composition	electronic permittivity (measured)
Si	11.7
C (diamond, below interband, above phonon frequencies)	5.66
InSb (n-type)	15.68
CuBr (optical dielectric constant)	4.4
SnSe2 (in the basal plane)	10.7
ZnS (P63mc, wurtzite, 298 K)	5.13
Sc2O3 (from n squared)	4
Al0.15Ga0.85N (film, hexagonal, epitaxial on c-sapphire, along c)	4.95